Measured properties

| composition | optical gap [eV], experimental |
|---|---|
| Cs2Cd3Te4 (direct, from alpha^2 extrapolation, optical absorption) | 2.5 |
| EuS (Fm-3m, rocksalt, reflectivity, 300 K) | 1.6 |
| GaAs (optical, 300 K) | 1.4 |
| Rb2CdP2Se6 (monoclinic, single-crystal transmission) | 2.7 |
| CdO (film, pulsed laser deposited) | 2.8 |
| CdTe (F-43m, zincblende) | 1.5 |
| BN (F-43m, cubic (c-BN), approximate; may be affected by defects, luminescence excitation spectroscopy) | 6.4 |
| FeSi2 (film, β, direct, polycrystalline film on Si(100), optical absorption, 290 K) | 0.8 |
| ZnO (film, Al-doped, sputtered in Ar at 150 C, Tauc plot, 298 K) | 3.3 |
| WO3 (amorphous, film, CVD, as-deposited and annealed at 400 C, indirect allowed, Tauc plot) | 3.1 |
| NiOOH (approximate, n-type, charged electrode material, optical absorption) | 1.8 |
| GaAs (intrinsic absorption edge, 298 K) | 1.4 |
| WO3 (δ, fundamental absorption edge, slightly reduced WO3-x with x < 0.001) | 2.8 |
| CdTe (film, cubic, as-deposited, electroplated at 55-85 °C, optical absorption) | 1.5 |
| Al2O3 (main absorption edge) | 8.6 |
| TiO2 (I41/amd, film, anatase, treated in 100% H2) | 3.2 |